[lab-measured] CrB (orthorhombic, 298 K): density = 6.1 g/cm³
[lab-measured] FeAs (Pnma): density = 7.83 g/cm³
[lab-measured] Be3Al2Si6O18 (beryl, yellow variety, average, from specific gravity): density = 2.7 g/cm³
[lab-measured] RhSb2: density = 8.89 g/cm³